## NdS1.37
Experimental results
magnetic order: ferromagnetic

## CeZn (CsCl type)
Experimental results
magnetic order: antiferromagnetic

## ErCuAl (P-62m, ZrNiAl type)
Experimental results
magnetic order: ferromagnetic

## SmZn
Experimental results
magnetic order: ferromagnetic

## MnSe (fcc Mn sublattice)
Experimental results
magnetic order: antiferromagnetic

## CeFeO3 (Pnma, with weak ferromagnetic moment)
Experimental results
magnetic order: antiferromagnetic

## FeSn (P6/mmm)
Experimental results
magnetic order: antiferromagnetic

## Mn0.5Pd0.5F2 (P42/mnm, rutile)
Experimental results
magnetic order: antiferromagnetic

## FeS (troilite)
Experimental results
magnetic order: antiferromagnetic

## Fe0.65Co0.35 (Im-3m, bcc (A2))
Experimental results
magnetic order: ferromagnetic

## TbMnAl (Fd-3m, MgCu2 type)
Experimental results
magnetic order: antiferromagnetic

## CoAl0.5Fe1.5O4 (Fd-3m, spinel)
Experimental results
magnetic order: ferrimagnetic

## Cr0.997Os0.003
Experimental results
magnetic order: antiferromagnetic

## Fe60Al40 (Im-3m, A2, chemically disordered by ion irradiation)
Experimental results
magnetic order: ferromagnetic

## FeSO4F (tavorite)
Experimental results
magnetic order: antiferromagnetic

## Bi0.3La0.3Sr0.4MnO3 (ceramic, tetragonal perovskite-type)
Experimental results
magnetic order: ferromagnetic